Experimental results

As measured, Ba4Nd8.4Bi0.9333Ti18O54 (ceramic, at microwave frequency) is found to have a static permittivity of 84.1.
As measured, Al6Si2O13 (mullite, packaging-grade ceramic) is found to have a static permittivity of 6.8.
PbMg0.2233Nb0.4467Ti0.33O3 (constant strain (clamped), poled along [001], along [001]) was studied experimentally, and its static permittivity equals 680.
Al2O3 (alumina, substrate material) was studied experimentally, and its static permittivity equals 9.9.
As measured, Al2O3 (amorphous, film, ALD-grown at 250 C, approximate) is found to have a static permittivity of 9.
As measured, Hf0.67Si0.33O2 (amorphous, film, co-sputtered, composition approximate) is found to have a static permittivity of 14.1.
LiTaO3 (along a) was studied experimentally, and its static permittivity equals 41.
Pb5Ge3O11 (constant stress (unclamped), along polar axis, along c) was studied experimentally, and its static permittivity equals 40.
BaTiO3 (constant stress, [111]-poled, engineered domains, domain size 6 um, along [111]) was studied experimentally, and its static permittivity equals 2679.
As measured, Pb5(PO4)3Cl (pyromorphite, at about 100 MHz, in the basal plane) is found to have a static permittivity of 26.
CdTe (F-43m, zincblende, 300 K) was studied experimentally, and its static permittivity equals 10.36.
As measured, AlN (at 10 GHz) is found to have a static permittivity of 8.8.
CdI2 (along c) was studied experimentally, and its static permittivity equals 5.4.
Ba0.7Bi0.3Ti0.7Al0.3O3 (ceramic, solid solution 0.7BaTiO3-0.3BiAlO3) was studied experimentally, and its static permittivity equals 660.
WO3 (approximate, low-resistivity sample, 298 K) was studied experimentally, and its static permittivity equals 1000.
As measured, Pb(Zn0.3183Nb0.6367)Ti0.045O3 (constant strain (clamped), along a) is found to have a static permittivity of 2975.
NaCl (at 3 GHz) was studied experimentally, and its static permittivity equals 5.9.
As measured, NaCl (293 K) is found to have a static permittivity of 6.12.
MgFe2O4 (298 K) was studied experimentally, and its static permittivity equals 8.5.
As measured, La0.6Na0.2Mg0.5W0.5O3 (ceramic, microwave frequency) is found to have a static permittivity of 23.
PbCl2 was studied experimentally, and its static permittivity equals 39.06.
BaTiO3 (film, flash evaporated film, 15% loss) was studied experimentally, and its static permittivity equals 420.
As measured, KH2AsO4 (along c) is found to have a static permittivity of 22.
Sr0.5Ba0.5Nb2O6 (P4bm, tetragonal tungsten bronze, along c) was studied experimentally, and its static permittivity equals 450.
As measured, (Ba0.8Sr0.2)4.2Sm9.2Ti18O54 (ceramic, at microwave frequency) is found to have a static permittivity of 82.3.
As measured, Sr0.5Ba0.5Nb2O6 (clamped) is found to have a static permittivity of 450.
InN was studied experimentally, and its static permittivity equals 13.1.
Si (cubic, at 1 MHz, 298 K) was studied experimentally, and its static permittivity equals 11.7.
SrZrO3 (ceramic, at 11 GHz) was studied experimentally, and its static permittivity equals 30.
CaF2 (fluorite, natural mineral) was studied experimentally, and its static permittivity equals 7.11.
As measured, Ca(Y0.5Ta0.5)O3 (ceramic, at microwave frequency) is found to have a static permittivity of 27.
Bi0.99La0.0038Nd0.0062NbO4 (ceramic, at microwave frequency) was studied experimentally, and its static permittivity equals 43.5.